Values from experiment

compound, source, Curie temperature [K]
Mn3GaC, measured, 251
Mn2.94Ni0.06B4, measured, 146
Gd6Mn23, measured, 468
NdCo4B, measured, 458
"DyFe4P12 (Im-3, filled skutterudite)", measured, 4
"MnBi (P63/mmc, NiAs type, first-order transition)", measured, 633
CrO2, measured, 380.15
La0.94Bi0.06Mn0.75Cr0.25O3 (orthorhombic perovskite), measured, 127
Fe0.96Ir0.04, measured, 1023
"Fe4(Fe(CN)6)3(H2O)14 (Prussian blue, deuterated)", measured, 5.6
"SrCoO3 (Pm-3m, polycrystal, cubic perovskite, electrochemical synthesis)", measured, 280
"Fe65Al35 (Pm-3m, B2, magnetic ordering temperature, order type ambiguous)", measured, 340
Nd0.6La0.1Sr0.3MnO3, measured, 250
"EuErCuTe3 (Cmcm, KZrCuS3 type)", measured, 4.2
(Fe0.72Cr0.28)3Al, measured, 330
"NdFe10W2 (I4/mmm, ThMn12 type)", measured, 547
Ni87.0Co0.5Al12.5 (polycrystal), measured, 295
Co1.5FeTi0.5O4, measured, 450
"Pr1.5Ce0.5Fe17 (R-3m, rhombohedral Th2Zn17 type)", measured, 264
"Mn0.5Zn0.5Fe2O4 (Fd-3m, spinel)", measured, 363
EuPd2 (approximate), measured, 80
"Cr2Ge2Te6 (film, approximate, 18-36 nm thick MBE films, in 50 mT)", measured, 80
"CoAl0.3Fe1.7O4 (Fd-3m, spinel, ferrimagnetic ordering, called Néel temperature in source)", measured, 725
"La0.8Ca0.2MnO3 (16O sample, unspecified oxygen excess y)", measured, 207
La0.67Sr0.33MnO3, measured, 354
Lu2Fe14C, measured, 493
Eu2K6Ga10Ge36 (type-I clathrate), measured, 3.8
Gd (hexagonal), measured, 292.5
"Y2Fe17 (P63/mmc, Th2Ni17 type)", measured, 320
"UGaCo (P-62m, Fe2P type)", measured, 48
"Cu0.5Zn0.5Fe2O4 (heated in air, quenched)", measured, 346
Co0.5Zn0.5Fe2O4 (ceramic), measured, 543